compound	thermal conductivity (lab-measured) [W/(m K)]
Bi2S3 (polycrystal, orthorhombic, doped with 0.5 wt% ZrCl4, n-type, sintered, total, 323 K)	1.1
Al2O3 (R-3c, sapphire (α), 300 K)	30
Cr (1500 K)	57
Cd (P63/mmc, hcp, 298 K)	97